Experimental results

Experiments find that HgI2 (polaron mass, at 5 K or lower, in the basal plane, 5 K) has a hole mass of 1 m_e. Experiment gives HgTe a hole mass of 0.5 m_e. Experiment gives Si (averaged mass) a hole mass of 0.56 m_e. Experiments find that ZnS (P63mc, wurtzite, top valence band (Γ9), approximate, along c) has a hole mass of 1.4 m_e.